Laboratory data

By experiment, one obtains for LaKMnMoO6 (double perovskite, approximate value) a Curie temperature of 180 K. Measurements on Sm3Ni7B2 (P6/mmm) yield a Curie temperature of 35 K. Measurements on Fe (Im-3m, bcc (α)) yield a Curie temperature of 1040 K. Measurements on ThCo5.6 yield a Curie temperature of 735 K. Measurements on HoAl2 (Fd-3m, cubic Laves (MgCu2 type)) yield a Curie temperature of 31 K. By experiment, one obtains for Mn1.08Al (metastable) a Curie temperature of 646 K. Measurements on FePt (tetragonal) yield a Curie temperature of 750 K. Measurements on Fe3Sn2 (R-3m, approximate) yield a Curie temperature of 660 K. Measurements on TmNi4B yield a Curie temperature of 3.5 K. Measurements on Sr2IrO4 (I41/acd, polycrystal, weak ferromagnetism of canted antiferromagnet, approximate) yield a Curie temperature of 225 K. By experiment, one obtains for Gd0.5Dy0.5 a Curie temperature of 235 K. Measurements on Co64V15Si16Al5 (I4/mmm, D0_22 martensite) yield a Curie temperature of 27 K. Measurements on EuTiO3 (film, ferromagnetic state under biaxial tensile strain) yield a Curie temperature of 4.2 K. Measurements on MnSi (bulk, helical magnetic order) yield a Curie temperature of 30 K. Measurements on Co64V15Si7Al14 (I4/mmm, D0_22 martensite) yield a Curie temperature of 160 K. By experiment, one obtains for NiFe2O4 (Fd-3m, spinel) a Curie temperature of 860 K. Measurements on La0.72Ca0.28MnO3 (ceramic, nominal La2/3Ca1/3MnO3, analysed x=0.28) yield a Curie temperature of 215 K. Measurements on Gd1.09Y0.98Tm0.93Ga0.68Fe4.32O12 (film, garnet) yield a Curie temperature of 451 K. Measurements on MgFe2O4 (Fd-3m, spinel, depends on inversion degree, higher-magnetisation sample) yield a Curie temperature of 710 K. Measurements on La0.7Sr0.3MnO3 (perovskite) yield a Curie temperature of 380 K. By experiment, one obtains for La0.60Sr0.40Fe0.10Mn0.90O3 (perovskite, at 0.05 T) a Curie temperature of 267 K. By experiment, one obtains for EuErCuTe3 (Cmcm, ferrimagnet, from Néel-model fit of measured susceptibility) a Curie temperature of 4.2 K. Measurements on FeCoP yield a Curie temperature of 425 K. Measurements on EuSe (antiferromagnetic phase at higher temperature, up to 4.6 K) yield a Curie temperature of 2.8 K.